| Compound | Energy gap (eV) |
|---|---|
| BaZnSnS₄ | 3.25 |
| ZnI₂ | 4.75 |